composition, source, unit cell
NaOH (orthorhombic), measured, "a = 3.397 Å, b = 11.32 Å, c = 3.397 Å"
La2SnS5 (orthorhombic), measured, c = 3.99 Å
"Ba(Bi0.5Nb0.5)O3 (Fm-3m, (NH4)3FeF6 type)", measured, a = 8.63 Å
CrS (hexagonal superstructure of NiAs type), measured, c = 11.54 Å
Ba2SiS4 (orthorhombic), measured, b = 6.787 Å
"KNbO3 (perovskite, cubic or pseudocubic cell)", measured, a = 4.02 Å
"InSbS3 (α, 297 K)", measured, "a = 9.3 Å, b = 3.816 Å, c = 13.348 Å"
"MgMn2O4 (tetragonally distorted spinel, face-centred pseudo-cubic cell, 1073 K)", measured, "a = 8.09 Å, c = 9.32 Å"
ZnSb2O6 (tetragonal distorted rutile), measured, "a = 4.66 Å, c = 9.24 Å"
"Ti2Sn (P63/mmc, Ni2In type)", measured, "a = 4.653 Å, c = 5.7 Å"
"I8Sn19.3Cu1.7Zn3P19.9 (inverse clathrate type I, 298 K)", measured, a = 10.892 Å
"Ca10(AsO4)6CO3 (P63/m, apatite)", measured, "a = 9.858 Å, c = 7.01 Å"
"Rb0.82Mn(Fe(CN)6)0.94(H2O)1 (powder, low-temperature phase, orthorhombic)", measured, "a = 10.18 Å, b = 10.04 Å, c = 10.53 Å"
Ag2TlFe(CN)6 (face-centred cubic), measured, a = 10.58 Å
"NiS (R3m, millerite, natural crystal, about 1.6% Fe and 0.4% Co on Ni site)", measured, "a = 9.607 Å, c = 3.143 Å"
Cu5(VO4)2O2 (stoiberite), measured, "a = 15.654 Å, b = 6.054 Å, c = 8.385 Å"
"Cu8GeSe6 (α, hexagonal, 290 K)", measured, "a = 12.644 Å, c = 11.757 Å"
"BaAl4 (I4/mmm, BaAl4 type)", measured, c = 11.278 Å
SmTaO4 (monoclinic), measured, a = 5.405 Å
"Ag2CdSnS4 (orthorhombic, low-temperature modification, indexed in Cmc21, one of two possible cells)", measured, "a = 12.158 Å, b = 7.048 Å, c = 6.659 Å"
"Nb0.6Pt0.4 (P42/mnm, σ-phase)", measured, "a = 9.91 Å, c = 5.12 Å"
Ca3Mg3(UO2)2(CO3)6(OH)4(H2O)18 (rabbittite), measured, "a = 32.6 Å, b = 23.8 Å, c = 9.45 Å"
Bi2Sr2CaCu2O8 (tetragonal subcell), measured, "a = 3.817 Å, c = 30.6 Å"
"Nd2Ti3O9 (I4/mmm, powder, layered perovskite, quenched from 600 C)", measured, "a = 3.833 Å, c = 24.363 Å"
"ThRu3B2 (P6/mmm, hexagonal CeCo3B2 type)", measured, a = 5.526 Å
"SrPd3O4 (Pm-3n, NaPt3O4 type)", measured, a = 5.825 Å
FeAlPO5 (monoclinic), measured, b = 10.549 Å
"RhP2 (arsenopyrite, 298 K)", measured, b = 5.794 Å
"Mo0.65Re0.35 (Im-3m, bcc)", measured, a = 3.13 Å
"Ag15Pb6Sb21Bi18S72 (clino-oscarkempffite, monoclinic)", measured, "a = 39.811 Å, b = 19.28 Å, c = 8.278 Å"
Zr3AlN (orthorhombic), measured, "a = 3.369 Å, c = 8.982 Å"
Co (hcp), measured, "a = 2.503 Å, c = 4.061 Å"